Values from experiment

When Ca3Fe2Si3O12 (at 589 nm, andradite, synthetic end member) is measured, the refractive index is 1.9.

When Pb3Cu(CrO4)(SiO3)(OH)4(H2O)2 (at 589 nm, macquartite, greatest principal value) is measured, the refractive index is 2.3.

When BeAl2O4 (at 589 nm, chrysoberyl, flux-grown synthetic alexandrite, least principal value) is measured, the refractive index is 1.7.

Researchers measured (NH4)2Cu(SO4)2(H2O)6 (at 589 nm, greatest principal value, 298 K) and found that its refractive index is 1.5.

When S (at 589 nm, greatest principal value) is measured, the refractive index is 2.2.

When CaMnSiO4 (at 589 nm, glaucochroite, greatest principal value) is measured, the refractive index is 1.7.

Researchers measured Ca4MgAl4(PO4)6(OH)4(H2O)12 (C2/c, at 589 nm, montgomeryite, least principal value) and found that its refractive index is 1.6.

When LiAlO2 (at 589 nm, middle principal value) is measured, the refractive index is 1.6.

Researchers measured GaAs (at 488 nm) and found that its refractive index is 4.4.

Researchers measured GaP (polycrystal, at 1030 nm, Se- or Te-doped, n~1e18 cm-3, 87 K) and found that its refractive index is 3.1.

When SiO2 (amorphous, transparent range) is measured, the refractive index is 1.4.

Researchers measured LiB3O5 (at 355 nm, greatest principal value, 293 K) and found that its refractive index is 1.6.